Laboratory data

Ni (wire, 373 K) was studied experimentally, and its shear modulus equals 75.4 GPa.